Values from experiment

| formula | elastic constant C44 [GPa], experimental |
|---|---|
| PbTe (Fm-3m, rock salt, 300 K) | 13 |
| CoO (298 K) | 82.4 |
| InAs (F-43m, zinc blende, 300 K) | 39.59 |
| ZrC0.94 (given for compositions ZrC0.94 to ZrC0.89, 298 K) | 159.3 |
| ZnO (P63mc, zincite, 298 K) | 44.1 |
| InP (F-43m, zinc-blende, average of three measurements, 298 K) | 44.2 |
| CdS (hexagonal, 298 K) | 14.9 |
| Al2O3 (rhombohedral) | 147.7 |
| Re (P63/mmc, hcp) | 161 |
| Cu | 81.77 |
| PbTe (200 K) | 14.04 |
| SiO2 (α quartz, constant electric field) | 57.9 |
| (NH4)2SO4 | 9.5 |
| Al (low-temperature measurement) | 31.62 |
| ZrN (Fm-3m, rock salt) | 138 |
| CuGeO3 (300 K) | 35.3 |
| CaO (Fm-3m, rock salt, 298 K) | 80.32 |
| ZnS (cubic, 300 K) | 44.83 |
| RbI (300 K) | 2.78 |
| Al2O3 (α (sapphire)) | 146 |
| InAs (cubic, adiabatic, 298 K) | 40 |
| SrMoO4 (tetragonal, 298 K) | 34.9 |
| C (Fd-3m, diamond) | 575 |
| Re (hexagonal, 298 K) | 161 |
| Fe (adiabatic, 298 K) | 117.8 |
| Cu (adiabatic, 298 K) | 75.4 |
| NH4LiSO4 (II, 285.15 K) | 15.47 |
| Sr8Ga16Ge30 (298 K) | 37.2 |
| Mn0.61Zn0.35Fe2.04O4 (Fd-3m, spinel, 450 K) | 108.8 |
| Ta | 83 |
| YLiF4 (tetragonal, 298 K) | 40.9 |
| LiBr (Fm-3m, B1, adiabatic, 298 K) | 19.02 |